V2O3 (monoclinic, 0 K) by measurement -> cohesive energy 6.1761 eV per atom
B (enthalpy of sublimation) by measurement -> cohesive energy 5.75 eV per atom
AlAs by measurement -> cohesive energy 3.88 eV per atom
I (enthalpy of atomization at 298.15 K, 298.15 K) by measurement -> cohesive energy 1.107 eV per atom
Co (ε (hcp)) by measurement -> cohesive energy 4.39 eV per atom
Ge (Fd-3m, diamond, sublimation energy at 0 K) by measurement -> cohesive energy 3.83 eV per atom
Mg (heat of vaporisation to atoms) by measurement -> cohesive energy 1.52 eV per atom
Ti (heat of sublimation) by measurement -> cohesive energy 4.9 eV per atom